Ge (combined data cover 730-930 C, for Ge) | measured | diffusion prefactor D0 7.8 cm²/s
Ni (for Al, 914 to 1212 K) | measured | diffusion prefactor D0 1 cm²/s
Ti (β, for Ti) | measured | diffusion prefactor D0 0.0016 cm²/s
Mo (for B, 1173 to 1573 K) | measured | diffusion prefactor D0 8.84e-06 cm²/s
Ti0.98V0.02 (β, for V, 1173 to 1521 K) | measured | diffusion prefactor D0 0.006 cm²/s
Ti (polycrystal, β, first of two Arrhenius terms, for Ti, 1173 to 1813 K) | measured | diffusion prefactor D0 0.000358 cm²/s
PbS (Pb excess 1e18 cm-3, for Pb, 773 to 1073 K) | measured | diffusion prefactor D0 2.6e-05 cm²/s
Fe (α and δ, dilute solution, for P, 1123 to 1733 K) | measured | diffusion prefactor D0 2.9 cm²/s
Al (fcc, assessed from compiled data, bulk lattice diffusion, for Al, 298 to 933 K) | measured | diffusion prefactor D0 0.14 cm²/s
Cd (P63/mmc, hcp, for Cd, 383 to 556 K) | measured | diffusion prefactor D0 0.14 cm²/s
Cu (α, chemical diffusion, 0-15 at% Be, for Be, 823 to 1157 K) | measured | diffusion prefactor D0 0.19 cm²/s
Fe (Fm-3m, γ, for N, 1183 to 1664 K) | measured | diffusion prefactor D0 0.91 cm²/s
Ni0.8Au0.2 (for Ni, 1213 to 1272 K) | measured | diffusion prefactor D0 0.05 cm²/s
Cu (for Au, 1023 to 1273 K) | measured | diffusion prefactor D0 0.17 cm²/s
Co (polycrystal, for Pt, 1354 to 1481 K) | measured | diffusion prefactor D0 0.65 cm²/s
MgO (for Cr, 1573 to 1973 K) | measured | diffusion prefactor D0 0.00098 cm²/s
Ti (Im-3m, β, below about 1200 C, for Mo) | measured | diffusion prefactor D0 0.00028 cm²/s
Ni (above Curie temperature, for H) | measured | diffusion prefactor D0 0.00687 cm²/s
GaAs (excess arsenic pressure, for Mn) | measured | diffusion prefactor D0 0.65 cm²/s
Ti (beta, for O, 1608 to 1848 K) | measured | diffusion prefactor D0 0.02 cm²/s
Al (fcc, for Al) | measured | diffusion prefactor D0 1.3 cm²/s
Zr (for T, 422 to 513 K) | measured | diffusion prefactor D0 0.00153 cm²/s
Cu0.454Ni0.546 (polycrystal, for Ni, 1258 to 1483 K) | measured | diffusion prefactor D0 17 cm²/s
Si (positive-defect contribution to intrinsic diffusivity, for B) | measured | diffusion prefactor D0 0.76 cm²/s
GaAs (F-43m, zinc blende, for Se, 1298 to 1473 K) | measured | diffusion prefactor D0 3000 cm²/s
Cu0.907Ni0.093 (polycrystal, for Zn, 1068 to 1313 K) | measured | diffusion prefactor D0 0.36 cm²/s
SiC (quick diffusion branch, from vapor phase, for Be) | measured | diffusion prefactor D0 0.3 cm²/s
Fe (α, for Fe) | measured | diffusion prefactor D0 6.2 cm²/s
SiO2 (amorphous, second of two listed sets, activation energy 2.14 eV, for Au) | measured | diffusion prefactor D0 1.52e-07 cm²/s
NaCl (single-vacancy contribution, for Na, 943 to 1043 K) | measured | diffusion prefactor D0 18 cm²/s
Zr (α, best mean over whole range, for O, 563 to 1773 K) | measured | diffusion prefactor D0 1.32 cm²/s
Fe (Im-3m, bcc, lattice diffusion, trap-free, for H, 233 to 353 K) | measured | diffusion prefactor D0 0.000723 cm²/s